Laboratory data

formula	defect level above the valence band (lab-measured) [meV]
CdTe (shallow acceptor, Cd site, for Li)	58
ZnO (film, acceptor, grown on GaAs(001), for As)	100
Si (A+ state, second hole bound to neutral acceptor, approximate, for In)	6
Si (hole trap activation energy, for Sn-vacancy pair)	320
GaP (acceptor, optical ionization energy, for C)	54
GaN (film, acceptor, approximate activation energy, annealed at 800 C, for Mg)	140
InN (film, acceptor, approximate, low temperature, for Mg)	61
SiC (R3m, 15R, acceptor, h-site, for Ga, 4 K)	300
GaP (acceptor, for Cd)	103
Ga0.8In0.2As0.12Sb0.88 (film, double acceptor, deeper level, tentative assignment, undoped p-type, for group-III-on-V antisite)	76
Ge (acceptor, ground state, for Al)	11
SiC (deep boron-related centre, for B)	650
GaAs (double acceptor, second ionisation, Ga on As site, for Ga antisite)	230
ZnSe (acceptor, Zn site, approximate, for Na)	128
GaN (P63mc, wurtzite, acceptor, N site, for C)	860
MoS2 (acceptor, attributed to MoSxO3-x clusters in the lattice, approximate, for O)	214